Values from experiment

[experimental] HoIn3: Néel temperature = 11.5 K
[experimental] NdMn12: Néel temperature = 135 K